Reported measurements

When Zr0.7721Yb0.2279O1.88605 (Fm-3m, fluorite) is measured, the unit cell is a = 5.136 Å. When Ag2CdSnSe4 (orthorhombic) is measured, the unit cell is b = 7.314 Å. Researchers measured La1.85Sr0.15CuO4 (tetragonal, nominal O4, 298 K) and found that its unit cell is a = 3.773 Å, c = 13.224 Å. When CuPbAsS3 (seligmannite) is measured, the unit cell is a = 8.081 Å, b = 8.747 Å, c = 7.636 Å. Researchers measured V8C7 (P4332) and found that its unit cell is a = 8.34 Å. Researchers measured SbSBr (Pnam setting) and found that its unit cell is a = 8.242 Å, b = 9.756 Å, c = 3.968 Å. When W28Cr5Si67 (I4/mmm, C11b) is measured, the unit cell is a = 3.198 Å, c = 7.804 Å. Researchers measured Ni12P5 (powder, LT, Ni12P5 type) and found that its unit cell is a = 8.647 Å. Researchers measured Fe3C (orthorhombic) and found that its unit cell is a = 4.514 Å, b = 5.079 Å, c = 6.73 Å. When CeC2 (tetragonal) is measured, the unit cell is a = 3.878 Å, c = 6.473 Å. When Mg2(PO4)(OH) (holtedahlite) is measured, the unit cell is a = 11.188 Å, c = 4.975 Å. Researchers measured PtTa (σ, tP30) and found that its unit cell is a = 9.95 Å.